According to lab measurements, Al4Si4O10(OH)8 (nacrite 2M2) has a unit cell of a = 8.91 Å, b = 5.15 Å, c = 15.7 Å.